Values from experiment

Experiments find that Ca (standard sublimation enthalpy) has a cohesive energy of 1.8 eV per atom.
Experiments find that Br (solid, heat of atomization at the melting point) has a cohesive energy of 1.2 eV per atom.
Experiments find that AlN (wurtzite) has a cohesive energy of 5.8 eV per atom.
Experiment gives Hf (sublimation enthalpy at 298 K, 298 K) a cohesive energy of 6.7 eV per atom.
Experiments find that As (sublimation energy) has a cohesive energy of 3.1 eV per atom.
Experiments find that Sn has a cohesive energy of 3.1 eV per atom.
Experiment gives AgInTe2 a cohesive energy of 2.7 eV per atom.
Experiment gives NaI a cohesive energy of 2.5 eV per atom.
Experiment gives Pt (standard sublimation enthalpy) a cohesive energy of 5.8 eV per atom.
Experiment gives WS2 a cohesive energy of 5.7 eV per atom.
Experiment gives GeO2 (tetragonal, 0 K) a cohesive energy of 5 eV per atom.
Experiment gives Si a cohesive energy of 4.6 eV per atom.
Experiment gives Si (corrected to 0 K from 1200-1350 C data, 0 K) a cohesive energy of 4.6 eV per atom.
Experiment gives V (standard sublimation enthalpy) a cohesive energy of 5.3 eV per atom.
Experiments find that Ta2O5 (rhombic, 0 K) has a cohesive energy of 7.2 eV per atom.
Experiment gives ThO2 (cubic, atomization enthalpy at 298 K, 298 K) a cohesive energy of 8 eV per atom.
Experiment gives Ga (standard sublimation enthalpy) a cohesive energy of 2.8 eV per atom.
Experiments find that Fe3O4 (heat of atomization of crystalline solid) has a cohesive energy of 5 eV per atom.
Experiments find that I (atomization enthalpy at 0 K, 0 K) has a cohesive energy of 1.1 eV per atom.
Experiments find that BeF2 has a cohesive energy of 5.1 eV per atom.
Experiment gives Ge (heat of atomization) a cohesive energy of 3.9 eV per atom.
Experiments find that Ca has a cohesive energy of 1.8 eV per atom.
Experiment gives I (atomization enthalpy at 298 K, 298 K) a cohesive energy of 1.1 eV per atom.
Experiments find that Cl (solid, at 298.15 K or the melting point, not 0 K) has a cohesive energy of 1.4 eV per atom.